NaNO2 (same slope in ferroelectric and paraelectric phases, optical absorption edge) by measurement -> temperature slope of the gap -0.73 meV/K
InP (Fe-doped) by measurement -> temperature slope of the gap -0.38 meV/K